Experimental results

| compound | standard entropy [J/(mol K)], lab-measured |
|---|---|
| Cu3AsS4 (298 K) | 278 |
| NaAlSi3O8 (high albite, 298 K) | 228.7 |
| UB2 (hexagonal, 298 K) | 55.1 |
| NH4VO3 (298 K) | 140.5 |
| TiS2 (298.15 K) | 78.21 |
| Co (α, hexagonal, 298.15 K) | 30.4 |
| MgO (fine crystals, 298.15 K) | 27.91 |
| UO2 (uraninite, 298 K) | 77.03 |
| SiO2 (α-quartz, 298.15 K) | 41.5 |
| Lu (P63/mmc, hcp, 298 K) | 50.97 |
| Zn3P2 (298 K) | 150.6 |
| SiO2 (α-quartz, 298.15 K) | 41.8 |
| NaCN (298 K) | 116 |
| Ca(NO3)2(H2O)2 (298 K) | 268.9 |
| TiF4 (298 K) | 131.1 |
| Sr (Fm-3m, fcc, uncertain, 298 K) | 52.3 |
| HgO (298 K) | 73.22 |
| Pb3O4 (298 K) | 212 |
| SiO2 (cristobalite, 298 K) | 42.63 |
| V (bcc, 298.15 K) | 28.936 |
| Hg2I2 (I4/mmm, D3_1 type, 298.15 K) | 241.34 |
| Cr | 23.77 |
| Al2SiO5 (sillimanite, 298 K) | 95.9 |
| Bi2O3 (bismite, 298 K) | 151.5 |